Measured properties

compound, source, formation enthalpy [kcal/mol]
"Ca2MgSi2O7 (akermanite, 298 K)", lab-measured, -902.3
Cs2UCl6 (298 K), lab-measured, -476.7
Cs2UO4 (298 K), lab-measured, -461
MoO3, lab-measured, -181.5
PbBr2, lab-measured, -66.35
"Bi2Te3 (reduced to 298 K from high-temperature data, 298 K)", lab-measured, -20.2
"CsI (Pm-3m, CsCl type, 298 K)", lab-measured, -80.5
Na2B4O7 (298 K), lab-measured, -777.7
LiI (298 K), lab-measured, -65.07
CaF2 (298 K), lab-measured, -290
UO2(NO3)2 (298 K), lab-measured, -322.5
HgBr2, lab-measured, -41